As measured, SiC (ceramic, hot-pressed at 5.5 GPa and 1500 C) is found to have a thermal conductivity of 65 W/(m K).

As measured, BN (F-43m, cubic, natural isotopic abundance, 298 K) is found to have a thermal conductivity of 850 W/(m K).

BaAl2Si2O8 (celsian, bulk average, natural mineral, from water-saturated powder) was studied experimentally, and its thermal conductivity equals 1.4 W/(m K).

HfO2 (ceramic, density 9.0 g/cm3) was studied experimentally, and its thermal conductivity equals 1.7 W/(m K).

KI (typical value, depends on purity and specimen size, 1 K) was studied experimentally, and its thermal conductivity equals 100 W/(m K).

Fe0.9881Si0.0119 was studied experimentally, and its thermal conductivity equals 45 W/(m K).

Si3N4 (ceramic, 97% dense, 293 K) was studied experimentally, and its thermal conductivity equals 20 W/(m K).

As measured, Si3N4 (ceramic, density 3.2 g/cm3, 1073 K) is found to have a thermal conductivity of 14 W/(m K).